Laboratory data

As measured, PbCuAsS3 (Pmmn, seligmannite, specific gravity, natural crystal from Bingham) is found to have a density of 5.4 g/cm³.
As measured, Fe2SiO4 (Pnma, fayalite) is found to have a density of 4.3 g/cm³.
As measured, Nb (bcc, 293 K) is found to have a density of 8.6 g/cm³.
BN (cubic, 298 K) was studied experimentally, and its density equals 3.5 g/cm³.
As measured, CaTm2Se4 (rhombohedral) is found to have a density of 6 g/cm³.
Tl2S (288 to 298 K) was studied experimentally, and its density equals 8 g/cm³.
As measured, NH4Cd(H2O)2(BP2O8)(H2O)0.72 (hexagonal, calculated from X-ray cell) is found to have a density of 2.9 g/cm³.
Rb2S5 (rhombic, 288 K) was studied experimentally, and its density equals 2.6 g/cm³.